Experimental results

EuOBr (to four Br in same layer, for Eu-Br) by measurement -> bond length 3.2 Å
Gd2Cl3N (α, shared edges in chain, for Gd-Gd) by measurement -> bond length 3.4 Å
Ca2Nd8(SiO4)6O2 (P63/m, powder, apatite, 6h site Nd to anionic oxygen at 2a, for Nd-O, 298 K) by measurement -> bond length 2.3 Å
Hg2(NO3)2(H2O)2 (monoclinic, for Hg-Hg) by measurement -> bond length 2.5 Å
Mg2PtSi (P63/mmc, ordered Na3As type, for Pt-Si) by measurement -> bond length 2.5 Å
LaFe4P12 (Im-3, shorter of two P-P distances, for P-P) by measurement -> bond length 2.3 Å
Cs2GeP4O13 (P-1, Cs2TiP4O13 type, P2 site, shortest (terminal) bond, for P-O) by measurement -> bond length 1.5 Å
CsCl (for Cs-Cl) by measurement -> bond length 3.5 Å
Cr1.15Na0.34Se2 (rhombohedral, for Na-Se) by measurement -> bond length 3 Å
CrF2 (P21/c, monoclinic, CuF2 type, shortest of three distinct Cr-F bonds in distorted octahedron, for Cr-F) by measurement -> bond length 2 Å
Ca0.922Ba0.300Mn0.923In1.570(PO4)3 (alluaudite type, mean of 4, P2 site, for P-O) by measurement -> bond length 1.5 Å
Al (Fm-3m, fcc, for Al-Al, 298 K) by measurement -> bond length 2.9 Å
Cs6Ga2P4 (P21/c, ring bond, for Ga-P) by measurement -> bond length 2.4 Å
PuRu2 (Fd-3m, Cu2Mg type, Pu-rich, for Ru-Ru) by measurement -> bond length 2.6 Å
P (black phosphorus, bond within the same atomic plane, for P-P) by measurement -> bond length 2.2 Å
As2O3 (P21/c, claudetite, monoclinic, mean of three nearest O, for As-O) by measurement -> bond length 1.8 Å
Fe4Si2Zr (P42/mnm, for Zr-Si) by measurement -> bond length 2.8 Å
NSSb2F11 (P21/c, for N-S) by measurement -> bond length 1.4 Å
La0.7Ca0.3MnO3 (perovskite, Mn-O1 bond, for Mn-O) by measurement -> bond length 2 Å
CaPt(CN)4(H2O)5 (Pbca, intra-chain Pt-Pt stacking distance, for Pt-Pt) by measurement -> bond length 3.4 Å
NbAs (for Nb-As) by measurement -> bond length 2.6 Å
CaHPO4 (average, for Ca-O) by measurement -> bond length 2.5 Å
WS2 (CdX2 type (layered), for W-S) by measurement -> bond length 2.4 Å
Cs2Au2Cl6 (in [AuCl2]- unit, Au(I), for Au-Cl) by measurement -> bond length 2.3 Å